Measured properties

When HgIn2Te4 (I-42m, defect stannite, p-type, approximate value, 298 K) is measured, the hole mobility is 140 cm²/(V s). When CdS (majority carrier, lightly doped, 300 K) is measured, the hole mobility is 18 cm²/(V s). Researchers measured CdTe (low field, intrinsic or lightly doped, 300 K) and found that its hole mobility is 90 cm²/(V s). When PbSe (Fm-3m, rock salt, 298 K) is measured, the hole mobility is 1000 cm²/(V s). Researchers measured GaAs (77 K) and found that its hole mobility is 7000 cm²/(V s). When BN (cubic, 300 K) is measured, the hole mobility is 500 cm²/(V s). When GaN (film, approximate, p-type, Ca-implanted with or without P, annealed at 1150 C, Hall) is measured, the hole mobility is 7 cm²/(V s). Researchers measured GaN (p-type, Ca-implanted layer, sheet carrier density 1.6e12 cm-2, before hydrogenation) and found that its hole mobility is 6 cm²/(V s). Researchers measured GaAs (intrinsic, 300 K) and found that its hole mobility is 400 cm²/(V s). When AlSb (impurity concentration 1e18 cm-3, 300 K) is measured, the hole mobility is 240 cm²/(V s). Researchers measured CdTe (953 K) and found that its hole mobility is 15 cm²/(V s). When Si (1e+17 carriers per cm³, low field, doping density 1e17 cm-3, 300 K) is measured, the hole mobility is 300 cm²/(V s). When C (Fd-3m, diamond, approximate) is measured, the hole mobility is 1500 cm²/(V s). When ZnO (film, 2.2e+17 carriers per cm³, p-type, N and Al co-doped) is measured, the hole mobility is 0.43 cm²/(V s). Researchers measured PbS (Fm-3m, rock-salt, 300 K) and found that its hole mobility is 500 cm²/(V s). When SiC (6H) is measured, the hole mobility is 60 cm²/(V s). Researchers measured GaAs (film, 1.2e+18 carriers per cm³, p-type, Mn-doped, MBE layer, Hall, 300 K) and found that its hole mobility is 180 cm²/(V s). When ZnS (high purity, 300 K) is measured, the hole mobility is 10 cm²/(V s). Researchers measured Ge (very pure, lightly doped, 298 K) and found that its hole mobility is 1500 cm²/(V s). Researchers measured Te (295 K) and found that its hole mobility is 530 cm²/(V s). When Si (film, 4.5e+15 carriers per cm³, p-type, 1.5 um (111) heteroepitaxial film on spinel, as deposited, Hall) is measured, the hole mobility is 350 cm²/(V s). When InAs (impurity-free, nondegenerate, Hall, 300 K) is measured, the hole mobility is 460 cm²/(V s). When UO2 (293 K) is measured, the hole mobility is 10 cm²/(V s). Researchers measured Bi0.875Ba0.125CuSeO (polycrystal, textured, one hot-forging step, approximate) and found that its hole mobility is 3 cm²/(V s).